Measured properties

composition, source, unit cell
"Sn2OF2 (A112/m setting, unique axis c, gamma 97.9 deg)", experimental, "a = 5.07 Å, b = 9.3 Å, c = 8.08 Å"